Laboratory data

As measured, SiO2 (quartz, isotropic polycrystalline average) is found to have a bulk modulus of 36.5 GPa.
As measured, Re (Reuss value from single-crystal elastic constants, 73 K) is found to have a bulk modulus of 370.7 GPa.
PbS (Fm-3m, rock-salt) was studied experimentally, and its bulk modulus equals 48 GPa.
As measured, Zn (treated as isotropic) is found to have a bulk modulus of 70 GPa.